Table 9. Forbidden gap of some solids
Material	Eg (eV)
Li2EuGeS4	2.54
CuV2S4	0